When Al2O3 (ceramic, 99.5% alumina) is measured, the Young's modulus is 400 GPa. Researchers measured Ni (along [111]) and found that its Young's modulus is 305 GPa. Researchers measured Si3N4 (ceramic, hexagonal, AS800 commercial grade with elongated grains, from average longitudinal and transverse lattice strains, 1648 K) and found that its Young's modulus is 339 GPa. When Cu (along [100]) is measured, the Young's modulus is 68.9 GPa.